The band gap in Na4SnSe4 amounts to 2.17 eV. Cd4SiSe6 is known to have a band gap of 1.95 eV.